Q: What extinction coefficient has been measured for NiS2 (Pa-3, at 496 nm, pyrite type)?
A: 1.4.

Task: give the experimental result for Ag (at 640 nm).
Answer: extinction coefficient 4.2

Task: give the experimental result for InAs (at 2066 nm).
Answer: extinction coefficient 0.161

Q: What extinction coefficient has been measured for Au (at 633 nm)?
A: 3.05.

Q: What extinction coefficient has been measured for Rh (film, at 546 nm, evaporated mirror coating)?
A: 4.63.

Task: give the experimental result for Fe (at 488 nm).
Answer: extinction coefficient 3.37

Task: give the experimental result for Ti (at 10600 nm, from measured 2nk/λ and k²-n², 300 K).
Answer: extinction coefficient 13.429

Task: give the experimental result for Cu (film, at 1030 nm).
Answer: extinction coefficient 5.6

Q: What extinction coefficient has been measured for Cu (at 600 nm, bulk sample, 298 K)?
A: 3.35.

Task: give the experimental result for ZnS (film, over 510-550 nm, improved film (1956), loss depends on deposition).
Answer: extinction coefficient 0.002

Task: give the experimental result for Ge2Sb2Te5 (film, at 650 nm, HCP).
Answer: extinction coefficient 4.3

Q: What extinction coefficient has been measured for Au (at 632.8 nm, 298 K)?
A: 3.4313.

Task: give the experimental result for Al (film, at 650 nm, evaporated).
Answer: extinction coefficient 7.11

Q: What extinction coefficient has been measured for Pd (at 579 nm)?
A: 3.41.

Task: give the experimental result for Al (at 688.8 nm).
Answer: extinction coefficient 8.06

Task: give the experimental result for TiN0.4C0.6 (at 650 nm).
Answer: extinction coefficient 2.1